Values from experiment

Fe (near room temperature) | lab-measured | heat capacity 25 J/(mol K)
Na4P2O7 (rhomb, 298 K) | lab-measured | heat capacity 241.12 J/(mol K)
U (Cmcm, α, 300 K) | lab-measured | heat capacity 27.8 J/(mol K)
Y3Al5O12 (Nd-doped laser crystal) | lab-measured | heat capacity 350 J/(mol K)
Co3O4 (spinel, 296.34 K) | lab-measured | heat capacity 122 J/(mol K)
ZrF4 (C2/c, monoclinic, 298 K) | lab-measured | heat capacity 103.4 J/(mol K)
Hf (298.15 K) | lab-measured | heat capacity 25.5 J/(mol K)
RbCl (298 K) | lab-measured | heat capacity 52.38 J/(mol K)
ZnO (P63mc, wurtzite, 298 K) | lab-measured | heat capacity 40.26 J/(mol K)
As2S3 (amorphous, 300 K) | lab-measured | heat capacity 120 J/(mol K)
Fe3O4 (magnetite, 298 K) | lab-measured | heat capacity 148.55 J/(mol K)
MnS2 (Pa-3, hauerite (C2), 298 K) | lab-measured | heat capacity 70.1 J/(mol K)